Laboratory data

| compound | refractive index, measured |
|---|---|
| (UO2)3(AsO4)2(H2O)12 (at 589 nm, trögerite, uniaxial sample, in the basal plane) | 1.6 |
| (NH4)2Co(SO4)2(H2O)6 (at 486 nm, middle principal value) | 1.5 |
| SiO2 (at 589 nm, keatite, in the basal plane, 293 K) | 1.5 |
| Ag (film, at 2000 nm, evaporated) | 0.48 |
| SiO2 (amorphous, film, LPCVD from SiH4 + O2 at 450 C, contains H) | 1.4 |
| RbIn(SO4)2(H2O)12 (at 589 nm, alum, relative to air, 276 to 286 K) | 1.5 |
| Na2BeSi2O6 (Fdd2, at 589 nm, chkalovite, greatest principal value) | 1.5 |
| CaO (at 589 nm, lime) | 1.8 |
| CuAl6(PO4)4(OH)8(H2O)4 (at 589 nm, turquoise, single value) | 1.6 |
| Zn4Si2O7(OH)2(H2O) (Imm2, at 589 nm, hemimorphite, middle principal value) | 1.6 |
| C60 (at 630 nm, fcc) | 2.2 |
| ZnSe (at 1000 nm, cubic) | 2.5 |
| Be3Al2Si6O18 (at 589 nm, beryl, in the basal plane) | 1.6 |
| Pt (film, at 1970 nm, sputtered) | 5.9 |
| FeSO4(H2O)7 (at 589 nm, melanterite, middle principal value, 298 K) | 1.5 |
| CuSiF6(H2O)6 (at 589 nm, middle principal value) | 1.4 |
| Pb2(SO4)O (at 589 nm, lanarkite, monoclinic, mineral data, least principal value) | 1.9 |
| RbH2PO4 (at 750 nm, along c) | 1.5 |
| Si3N4 (amorphous, film, LPCVD film) | 2 |
| Nd2(MoO4)3 (at 589 nm, in the basal plane) | 2 |
| AgCl (infrared, near transmission peak) | 2 |
| CaSO4 (Cmcm, at 589 nm, anhydrite, least principal value) | 1.6 |
| TiO2 (P42/mnm, at 589 nm, rutile, typical value, in the basal plane) | 2.6 |
| BaCO3 (at 589 nm, rhombic, middle principal value) | 1.7 |
| CuSeO4(H2O)5 (triclinic, single value listed) | 1.6 |
| Y3Al5O12 (Ia-3d, ceramic, at 435.8 nm, garnet) | 1.9 |
| KNbO3 (perovskite, orthorhombic mm2, along c) | 2.2 |
| InP (F-43m, zincblende) | 3.3 |
| Fe2O3 (R-3c, at 589 nm, hematite, greatest principal value) | 3.1 |
| KNbO3 (at 633 nm, middle principal value, 298 K) | 2.3 |
| PbSO4 (Pnma, at 486.1 nm, anglesite, middle principal value, 293 K) | 1.9 |
| Si3N4 (at 500 nm) | 2 |